Experimental results

[measured] AgInS2 (I-42d, chalcopyrite): band gap = 1.8 eV
[measured] SiC (P63mc, 6H, indirect, Varshni fit extrapolated to 0 K, 0 K): band gap = 3.02 eV
[measured] SiC (P63mc, 6H, low temperature (5 K or below), exciton gap plus exciton binding energy): band gap = 3.1 eV
[measured] ZnO0.5S0.5 (film): band gap = 2.6 eV
[measured] Cu2O (direct, parity-forbidden, yellow exciton series limit, 4.2 K): band gap = 2.17 eV
[measured] ZnTe (77 K): band gap = 2.38 eV
[measured] InN (approximate, revised value): band gap = 0.7 eV
[measured] C (Fd-3m, diamond, near 0 K, approximate, 0 K): band gap = 5.48 eV
[measured] As2Te3 (P21/c): band gap = 1.0 eV
[measured] Sb2Te3 (tetradymite structure): band gap = 0.28 eV
[measured] SiC (α, indirect, 0 K): band gap = 3.1 eV
[measured] InSb (F-43m, zincblende, 298 K): band gap = 0.18 eV
[measured] SiC (6H): band gap = 3.03 eV
[measured] Bi0.88Sb0.12 (thermal gap from transport, activated resistivity): band gap = 0.01 eV
[measured] SiC (R3m, 24R, indirect, exciton energy gap, free-exciton binding energy not added, low temperature, optical absorption and luminescence): band gap = 2.73 eV
[measured] BiI3 (layered rhombohedral, indirect): band gap = 1.67 eV